{"formula": "La4NdCrTi3O15 (ceramic, microwave frequency)", "source": "measured", "static permittivity": 35.6}
{"formula": "Pb(Mg0.2183Nb0.4367Ti0.345)O3 (ceramic, free (constant stress), along poling direction)", "source": "measured", "static permittivity": 4952}
{"formula": "Al2O3 (ceramic, microwave frequency)", "source": "measured", "static permittivity": 10.1}
{"formula": "AlSbO4 (ceramic, at 4 GHz)", "source": "measured", "static permittivity": 6.3}
{"formula": "SiO2 (amorphous, fused quartz, at 3 GHz)", "source": "measured", "static permittivity": 3.8}
{"formula": "CaF2 (at 170 GHz)", "source": "measured", "static permittivity": 6.9}
{"formula": "PbMoO4 (along c, 297.5 K)", "source": "measured", "static permittivity": 40.6}
{"formula": "RbF (low temperature)", "source": "measured", "static permittivity": 5.99}